Values from experiment

formula	Néel temperature (lab-measured) [K]
Ce2Zn17 (Th2Zn17 type)	1.6
Sr0.55Ba0.45MnO3 (P4mm, tetragonal perovskite, approximate, G-type, quoted for x = 0.44 and 0.45 together)	210
TbAlGe (YAlGe type, upper of two antiferromagnetic transitions)	41.5
RbFeCl3 (three-dimensional ordering of linear chain compound)	2.55
GdCu4Al (P6/mmm, CaCu5 type)	42
HoNi2B2C	5.2
SrLaMnO4 (K2NiF4 type)	128
HoNi2B2C (approximate; onset of commensurate antiferromagnetic structure, incommensurate order up to 6 K)	5
GdMo6S8 (Chevrel phase)	0.82
LaVO3 (distorted perovskite, V sublattice)	137
YBa2Cu3O6.15	400
SmMnO3 (Mn sublattice ordering)	60
Ca2FeMnO5 (brownmillerite, approximate, Gy-type order)	407
Cr2O3	305.95
MnO (rock salt)	118
FeS (P-62c)	599